Laboratory data

Al (99% Al, 291 K) | lab-measured | resistivity 2.94 μΩ cm
Au (after 10% elongation at room temperature, 293 K) | lab-measured | resistivity 2.35 μΩ cm
Pd2Si (film, laser-reacted thin film on Si) | lab-measured | resistivity 37 μΩ cm
TiC (polycrystal, 73 K) | lab-measured | resistivity 71 μΩ cm
Cu3Sn (ε, orthorhombic) | lab-measured | resistivity 8.8 μΩ cm
Pa (α, bct, 300 K) | lab-measured | resistivity 15 μΩ cm
ZrSi2 (high-purity bulk) | lab-measured | resistivity 35 μΩ cm
Mo2C (β, hexagonal L'3) | lab-measured | resistivity 71 μΩ cm
W (residual resistivity subtracted, 150 K) | lab-measured | resistivity 2.1 μΩ cm
Al (ideally pure, 295 K) | lab-measured | resistivity 2.74 μΩ cm
Zn (hexagonal, along c, 273 K) | lab-measured | resistivity 5.66 μΩ cm
Re (273 K) | lab-measured | resistivity 18.9 μΩ cm
TiN (film, sputtered film, 86% dense, 18 nm grains, Ti/N 1.00) | lab-measured | resistivity 132 μΩ cm
ZrC (298 K) | lab-measured | resistivity 63 μΩ cm
Pb (Fm-3m, fcc, 298 K) | lab-measured | resistivity 22 μΩ cm
ZrN (Fm-3m, NaCl type, 298 K) | lab-measured | resistivity 13.6 μΩ cm